Q: What cohesive energy has been measured for Mn (298 K)?
A: 68 kcal/mol.

Task: give the experimental result for BeO (atomization enthalpy at 298.15 K, 298.15 K).
Answer: cohesive energy 280.55 kcal/mol

Q: What cohesive energy has been measured for Si (heat of atomization at 300 K, 300 K)?
A: 108 kcal/mol.

Task: give the experimental result for Cr (298 K).
Answer: cohesive energy 88 kcal/mol

Task: give the experimental result for MgI2 (298 K).
Answer: cohesive energy 174.3 kcal/mol

Task: give the experimental result for Mg (heat of atomization at 25 C, 298 K).
Answer: cohesive energy 35.6 kcal/mol

Task: give the experimental result for GaN (298 K).
Answer: cohesive energy 204.7 kcal/mol

Task: give the experimental result for C (sublimation enthalpy at 0 K, uncertainty 10 kcal/mol, 0 K).
Answer: cohesive energy 178.5 kcal/mol

Q: What cohesive energy has been measured for W (sublimation to monatomic vapour, 298 K)?
A: 210 kcal/mol.

Q: What cohesive energy has been measured for Nb (enthalpy of atomization at 300 K, 300 K)?
A: 175 kcal/mol.

Q: What cohesive energy has been measured for Mn?
A: 68.34 kcal/mol.

Task: give the experimental result for Cr (sublimation enthalpy to monatomic gas at 298 K, 298 K).
Answer: cohesive energy 95 kcal/mol

Q: What cohesive energy has been measured for Ca (heat of atomisation)?
A: 42.2 kcal/mol.

Task: give the experimental result for Ru (heat of atomization, 300 K).
Answer: cohesive energy 155 kcal/mol

Q: What cohesive energy has been measured for PbCl2 (Pnma, PbCl2 type)?
A: 191.2 kcal/mol.

Q: What cohesive energy has been measured for Pb (fcc, heat of atomization at 25 C, 298 K)?
A: 46.8 kcal/mol.